Reported measurements

As measured, LiNpF5 (I41/a, tetragonal) is found to have a unit cell of a = 14.8 Å, c = 6.516 Å.

As measured, Na3GaP8O23 (P4132) is found to have a unit cell of a = 11.884 Å.

TbCo2B2 (I4/mmm, 298 K) was studied experimentally, and its unit cell equals c = 9.415 Å.

As measured, Rb2PdBr6 (Fm-3m, K2PtCl6 type) is found to have a unit cell of a = 10.25 Å.

As measured, MgCr2O4 (Fd-3m, spinel) is found to have a unit cell of a = 8.329 Å.

As measured, Mn0.48Cr0.43Se (α-MnSe type, solubility-limit composition at 1150 C, cation vacancies) is found to have a unit cell of a = 5.417 Å.

As measured, Ca10(P0.98Mn0.02O4)6F2 (P63/m, apatite) is found to have a unit cell of a = 9.377 Å, c = 6.885 Å.

LaGaO3 (GdFeO3 type) was studied experimentally, and its unit cell equals a = 5.496 Å, b = 5.524 Å, c = 7.787 Å.

As measured, Hf (hexagonal) is found to have a unit cell of a = 3.195 Å, c = 5.051 Å.

SmLiGe2 (LiCaSi2 type) was studied experimentally, and its unit cell equals a = 7.789 Å, b = 3.902 Å, c = 10.533 Å.

Li2CO3 (zabuyelite) was studied experimentally, and its unit cell equals c = 6.197 Å.

As measured, Tb(OH)2Cl (1s monoclinic) is found to have a unit cell of b = 3.71 Å.

Rh5Ge3 (oP16) was studied experimentally, and its unit cell equals a = 5.42 Å, b = 10.32 Å, c = 3.96 Å.

Ga1.6MnSc0.4S4 (P-3m1, powder, FeGa2S4 type) was studied experimentally, and its unit cell equals a = 3.751 Å, c = 12.231 Å.

AlN (cph) was studied experimentally, and its unit cell equals a = 3.11 Å, c = 4.965 Å.

As measured, Cu6WSnS8 (kiddcreekite, cubic) is found to have a unit cell of a = 10.856 Å.

Y0.95Tb0.05Ta0.9Nb0.1O4 (powder, M' monoclinic) was studied experimentally, and its unit cell equals a = 5.301 Å, b = 5.45 Å, c = 5.112 Å.

Rb2LiSmCl6 (tetragonal elpasolite) was studied experimentally, and its unit cell equals a = 10.427 Å, c = 10.5 Å.

As measured, FeNi3 (Pm-3m, Cu3Au (L1_2) type, ordered state) is found to have a unit cell of a = 3.552 Å.

As measured, KNO3 (niter) is found to have a unit cell of a = 5.41 Å, b = 9.16 Å, c = 6.43 Å.

RhAl (Pm-3m, CsCl type) was studied experimentally, and its unit cell equals a = 2.99 Å.

As measured, Ba0.5NbO3 (hexagonal, quenched) is found to have a unit cell of a = 12.05 Å, c = 3.94 Å.

MnS (Fm-3m, alabandite) was studied experimentally, and its unit cell equals a = 5.22 Å.

As measured, TiB2 (hexagonal) is found to have a unit cell of a = 3.02 Å, c = 3.22 Å.

LaBi2GaSb2O11 was studied experimentally, and its unit cell equals a = 9.51 Å.

Mg(UO2)2(PO4)2(H2O)10 (I4/mmm, saléeite) was studied experimentally, and its unit cell equals a = 7.01 Å, c = 19.84 Å.

As measured, Cs (Im-3m, bcc) is found to have a unit cell of a = 6.05 Å.

AlB2 (P6/mmm, AlB2 type, hP3) was studied experimentally, and its unit cell equals a = 3.006 Å, c = 3.252 Å.

Re (P63/mmc, hcp, purer sample) was studied experimentally, and its unit cell equals a = 2.755 Å, c = 4.449 Å.

As measured, NiTe0.9 (orthorhombic) is found to have a unit cell of a = 6.863 Å, b = 3.914 Å, c = 12.36 Å.

As measured, NH4Fe(SO4)2(H2O)12 (cubic phase I, 298 K) is found to have a unit cell of a = 12.318 Å.

As measured, HgAl2S4 (tetragonal, chalcopyrite type) is found to have a unit cell of a = 5.506 Å.